{"formula": "SrTiO3 (at 560 nm)", "source": "lab-measured", "refractive index": 2.4}
{"formula": "Ca2.73Na0.65K0.20Al6.31Si11.69O36(H2O)16.66 (levyne, in the basal plane)", "source": "lab-measured", "refractive index": 1.5}
{"formula": "NaAl(SO4)2(H2O)6 (at 589 nm, tamarugite, greatest principal value)", "source": "lab-measured", "refractive index": 1.5}
{"formula": "Mg4.57Mn2.29Zn1.14(SO4)(OH)14(H2O)4 (at 589 nm, mooreite, greatest principal value)", "source": "lab-measured", "refractive index": 1.5}
{"formula": "YVO4 (at 1064 nm, doped with 1 at.% Nd, along c, 298 K)", "source": "lab-measured", "refractive index": 2.2}
{"formula": "Al2O3 (R-3c, α (corundum), geometric mean of ordinary (twice) and extraordinary indices)", "source": "lab-measured", "refractive index": 1.8}
{"formula": "K2CuCl4(H2O)2 (at 589 nm, least principal value)", "source": "lab-measured", "refractive index": 1.6}
{"formula": "SrAl3(PO4)(SO4)(OH)6 (R-3m, at 589 nm, svanbergite, along c)", "source": "lab-measured", "refractive index": 1.6}
{"formula": "KMgSO4Cl(H2O)2.75 (C2/m, at 589 nm, kainite, least principal value)", "source": "lab-measured", "refractive index": 1.5}
{"formula": "MnO2 (at 589 nm, pyrolusite)", "source": "lab-measured", "refractive index": 2.4}
{"formula": "VOSO4(H2O)5 (at 589 nm, minasragrite, least principal value)", "source": "lab-measured", "refractive index": 1.5}
{"formula": "K3Fe(CN)6 (at 687 nm, monoclinic, middle principal value)", "source": "lab-measured", "refractive index": 1.6}